According to lab measurements, Tl2Ba2Ca2Cu3O10 (ceramic, 2223, tetragonal, diamagnetic onset; as-sintered in O2; nominal Tl1.7Ba2Ca2.3Cu3Oz) has a superconducting temperature of 122 K.
According to lab measurements, VN (Fm-3m, B1) has a superconducting temperature of 8.5 K.
According to lab measurements, Ga (β) has a superconducting temperature of 6.2 K.
In the laboratory, ZrN1.00 (Fm-3m, B1 (NaCl)) shows a superconducting temperature of 10.5 K.